Measured properties

| formula | Debye temperature [K], experimental |
|---|---|
| Be (average value) | 980 |
| In (fit where heat capacity is half the Dulong-Petit value, calorimetric) | 129 |
| La (α, calorimetric, 0 K) | 150 |
| SmS (Fm-3m, NaCl type, calorimetric) | 269 |
| Ge (calorimetric, 100 K) | 367 |
| C (graphite, in the basal plane) | 1970 |
| Nb0.29Re0.71 (I-43m, α-Mn type, 0 K) | 322 |
| Tb (at T about half the Debye temperature, calorimetric) | 175 |
| Cs (from data between one third of the Debye temperature and the Debye temperature, resistivity) | 45 |
| YBa2Cu4O8 (low-temperature limit, calorimetric) | 350 |
| Ho (calorimetric, 293 K) | 150 |
| PbTe (Fm-3m, 3e+18 carriers per cm³, NaCl type, elastic) | 160 |
| C36Cs (calorimetric) | 300 |
| Ba8Ag6Ge40 (type-I clathrate, calorimetric) | 323 |
| YFe2 (crystalline, Debye fit to recoilless fraction and centre shift) | 350 |
| Re (from heat capacity at T near half the Debye temperature, calorimetric) | 300 |
| Nb (298 K) | 260 |
| Pt (calorimetric, 1 to 6 K) | 222 |
| MgO (elastic, 298 K) | 936 |
| Se (α-monoclinic, from low-temperature heat capacity, calorimetric) | 128 |
| Tl (from specific heat at T near half the Debye temperature, calorimetric) | 90 |
| Cs (low-temperature limit, calorimetric) | 40 |
| Pb0.05Sn0.95Te (Fm-3m, 6.7e+19 carriers per cm³, NaCl type, elastic) | 187 |
| LiF (from specific heat at T near half the Debye temperature, calorimetric) | 680 |
| CaF2 (Fm-3m) | 510 |
| Al55Li35.8Cu9.2 (icosahedral quasicrystal, elastic) | 501 |
| Pb (approximate high-temperature limit, calorimetric) | 94 |
| PtSb2 (Pa-3, pyrite, approximate, calorimetric, 300 K) | 325 |
| NaF (cubic) | 492 |
| Bi (Debye fit where heat capacity is half the Dulong-Petit value, calorimetric) | 120 |
| C8Rb (calorimetric) | 362 |
| Ba8Al16Si30 (clathrate type-I, resistivity) | 300 |